Measured properties

By experiment, one obtains for GdBa2Cu3O7 (orthorhombic) a unit cell of a = 3.84 Å, b = 3.899 Å, c = 11.703 Å.
Measurements on Mg (P63/mmc, film, hcp, thin film on platinum, volume about 6% above bulk) yield a unit cell of a = 3.26 Å, c = 5.36 Å.
Measurements on (MgO)(Al2O3)1.21 (Fd-3m, ceramic, spinel, doped with 0.20 at.% Li) yield a unit cell of a = 8.065 Å.
By experiment, one obtains for Na3V(PO3)3N (P213, cubic) a unit cell of a = 9.44 Å.
Measurements on CaTiO3 (orthorhombic perovskite) yield a unit cell of a = 5.381 Å, b = 5.443 Å, c = 7.645 Å.
By experiment, one obtains for RuS2 (Pa-3, pyrite, 298 K) a unit cell of a = 5.6 Å.
By experiment, one obtains for Nb2C (orthorhombic, ζ-Fe2N type) a unit cell of a = 12.36 Å, b = 10.89 Å, c = 4.96 Å.
Measurements on Rb10Zn4Sn4S17 (cubic) yield a unit cell of a = 10.186 Å.